Experimental results

composition, source, saturation moment per atom [μB]
"MgFe2O4 (Fd-3m, spinel, slowly cooled)", experimental, 0.103
"TbCo3B2 (at 6 T, 5 K)", experimental, 1.03
Co2FeGa (low temperature compared to Tc), experimental, 1.3
"CsNiF3 (not the form ordering near 2.7 K, 4.2 K)", experimental, 0.12